{"formula": "Si (acceptor, low doping, for B)", "source": "measured", "defect level above the valence band [eV]": 0.045}
{"formula": "Si (metastable defect, for interstitial C-substitutional C pair)", "source": "measured", "defect level above the valence band [eV]": 0.09}
{"formula": "GaAs (from surface Fermi-level pinning position, for As antisite)", "source": "measured", "defect level above the valence band [eV]": 0.75}
{"formula": "GaN (green luminescence (GL2) band, for N vacancy)", "source": "measured", "defect level above the valence band [eV]": 0.43}
{"formula": "SiC (film, 4H, acceptor, unirradiated epilayer, Al acceptor density 5.3e15 cm-3, for Al)", "source": "measured", "defect level above the valence band [eV]": 0.2}
{"formula": "Si (acceptor, for Cu, 300 K)", "source": "measured", "defect level above the valence band [eV]": 0.49}
{"formula": "Ge (Sb co-doped, for Au)", "source": "measured", "defect level above the valence band [eV]": 0.15}
{"formula": "Si (acceptor, for In)", "source": "measured", "defect level above the valence band [eV]": 0.164}
{"formula": "SiC (R3m, 15R, acceptor, one of inequivalent lattice sites, for Al)", "source": "measured", "defect level above the valence band [eV]": 0.236}
{"formula": "Si (acceptor, for Pd)", "source": "measured", "defect level above the valence band [eV]": 0.34}
{"formula": "Si (double donor, interstitial, for V)", "source": "measured", "defect level above the valence band [eV]": 0.31}
{"formula": "InP (single acceptor (0/-), for Fe)", "source": "measured", "defect level above the valence band [eV]": 0.7}
{"formula": "Si (for dislocation)", "source": "measured", "defect level above the valence band [eV]": 0.06}
{"formula": "GaAs (deep acceptor, for Ga antisite-Ga vacancy pair)", "source": "measured", "defect level above the valence band [eV]": 0.174}
{"formula": "GaAs (for Si)", "source": "measured", "defect level above the valence band [eV]": 0.03}
{"formula": "Si (at the Si-SiO2 interface, upper interface-state density peak, for dangling bond (P_b center))", "source": "measured", "defect level above the valence band [eV]": 0.8}